Experimental results

In the laboratory, Cu3(OH)2(CO3)2 (azurite) shows a unit cell of a = 5.011 Å, b = 5.848 Å, c = 10.345 Å.